Ca (300 K) by measurement -> thermal conductivity 190 W/(m K)
Cu0.581Ni0.419 (composition converted from wt%, 173 K) by measurement -> thermal conductivity 20.8 W/(m K)
ZrO2 (ceramic, pore-free) by measurement -> thermal conductivity 1.7 W/(m K)
LiB3O5 (along b) by measurement -> thermal conductivity 4.5 W/(m K)
Al (commercial construction material) by measurement -> thermal conductivity 202 W/(m K)
SiC (ceramic, hot-pressed dense high-thermal-conductivity commercial ceramic, 298 K) by measurement -> thermal conductivity 270 W/(m K)
NbN (approximate value) by measurement -> thermal conductivity 4.2 W/(m K)
Al2O3 (substrate) by measurement -> thermal conductivity 30 W/(m K)
CaCO3 (R-3c, calcite, in the basal plane, 298 K) by measurement -> thermal conductivity 4.2 W/(m K)
CaAl2Si2O8 (anorthite) by measurement -> thermal conductivity 1.54 W/(m K)
BeO (P63mc, bromellite, 300 K) by measurement -> thermal conductivity 350 W/(m K)
C (diamond, 298 K) by measurement -> thermal conductivity 1350 W/(m K)